Some typical values of the forbidden gap are 1.71 eV for K2ZnSn2Se6 and 0 eV for SnMo6S8.